Measured properties

- K2SeO4 (Pnma, II, shortest K(2)-O distance, for K-O): bond length (lab-measured) 2.7 Å
- Co3V2O8 (mean M-X distance, for Co-O): bond length (lab-measured) 2.1 Å